compound & method & unit cell \\
\hline
Sr6Co5O15 (2H-BaNiO3 related, R32) & experiment & a = 9.481 Å, c = 12.435 Å \\
Li2PdO2 (orthorhombic) & experiment & a = 3.74 Å, b = 2.98 Å, c = 9.35 Å \\
UPb (face-centered tetragonal, 4-atom face-centered tetragonal cell) & experiment & a = 4.579 Å, c = 5.259 Å \\
NiBr2(H2O)6 (monoclinic) & experiment & a = 6.83 Å, b = 7.18 Å, c = 11.63 Å \\
MgSiO3 (majorite, tetragonal garnet) & experiment & a = 11.501 Å, c = 11.48 Å \\
LaSi2 (I41/amd, α-ThSi2 type) & experiment & a = 4.281 Å, c = 13.75 Å \\
Zn3V2TeO10 (monoclinic) & experiment & a = 5.263 Å, b = 30.534 Å, c = 5.505 Å \\
VSe2 (P-3m1, CdI2 type) & experiment & a = 3.36 Å \\